Reported measurements

[lab-measured] Mo3Pt (Pm-3n, A15): unit cell = a = 4.99 Å
[lab-measured] Fe(OH)2 (CdI2 type): unit cell = a = 3.25 Å
[lab-measured] H2O (P63/mmc, ice Ih, 110 K): unit cell = a = 4.5 Å, c = 7.32 Å
[lab-measured] BeAl2O4 (orthorhombic): unit cell = a = 5.48 Å, b = 9.41 Å, c = 4.43 Å
[lab-measured] GaN (film, epitaxial on Si, before heating): unit cell = a = 3.19 Å, c = 5.18 Å
[lab-measured] B (R-3m, β-rhombohedral (R105), 298 K): unit cell = a = 10.96 Å, c = 23.89 Å
[lab-measured] GdFeO3 (orthorhombic perovskite): unit cell = a = 5.35 Å, b = 5.62 Å, c = 7.67 Å
[lab-measured] AgGaS2: unit cell = c = 10.28 Å
[lab-measured] Ni2Si (orthorhombic): unit cell = c = 7.03 Å
[lab-measured] PaO2F (orthorhombic): unit cell = a = 6.89 Å, b = 12.04 Å, c = 4.14 Å
[lab-measured] CaIn (Pm-3m, CsCl type): unit cell = a = 3.86 Å
[lab-measured] Na6.39Ca3.61(SO4)6Cl1.61 (P63/m, apatite): unit cell = a = 9.54 Å, c = 6.84 Å
[lab-measured] Sn2P2S6 (monoclinic, first modification): unit cell = b = 7.49 Å
[lab-measured] Ni13P3Sn8 (T4, triclinic Ni13P3Sn8 type): unit cell = c = 13.4 Å
[lab-measured] Pu2O3 (Ia-3, bixbyite type): unit cell = a = 11.04 Å
[lab-measured] Sm6NiGe2S14 (hexagonal): unit cell = a = 9.96 Å
[lab-measured] KFe3(PO2(OH)2)6(PO3OH)2(H2O)4 (haigerachite): unit cell = a = 16.95 Å, b = 9.59 Å, c = 17.57 Å
[lab-measured] Na3VF6 (powder, cryolite): unit cell = a = 5.51 Å, b = 5.72 Å, c = 7.96 Å
[lab-measured] Pb4Cu4Cl8(OH)8(H2O) (cumengite): unit cell = a = 15.2 Å
[lab-measured] FeSO4 (powder, α, CrVO4 type): unit cell = a = 5.25 Å, b = 7.98 Å
[lab-measured] Ag3.15Sb0.85 (dyscrasite): unit cell = a = 3.01 Å, b = 4.83 Å, c = 5.21 Å
[lab-measured] BC2N (cubic, synthesised at high pressure and temperature): unit cell = a = 3.64 Å
[lab-measured] UNi2Al3: unit cell = a = 5.2 Å, c = 4.02 Å
[lab-measured] Ca2(HSiO4)(OH) (dicalcium silicate α hydrate): unit cell = b = 9.22 Å, c = 10.61 Å
[lab-measured] TiAl (P4/mmm, γ, L1_0, at 50 at.% Al): unit cell = a = 4.02 Å
[lab-measured] Ru5Si3 (Rh5Ge3 type): unit cell = a = 5.25 Å, b = 9.81 Å, c = 4.02 Å
[lab-measured] Sr(Co0.5Os0.5)O3 (perovskite type, tetragonal): unit cell = a = 7.86 Å, c = 7.92 Å
[lab-measured] Mn1.78Ti1.22O4 (Fd-3m, spinel): unit cell = a = 8.68 Å
[lab-measured] Fe3Th (PuNi3 type): unit cell = a = 5.22 Å
[lab-measured] ThC2 (monoclinic): unit cell = a = 6.69 Å, b = 4.23 Å, c = 6.74 Å
[lab-measured] NbTi2O5F (P42/mnm, rutile): unit cell = c = 3.01 Å
[lab-measured] Ni50Mn25Ga22Fe3 (Fm-3m, L21 austenite, as-prepared microwire, 298 K): unit cell = a = 5.83 Å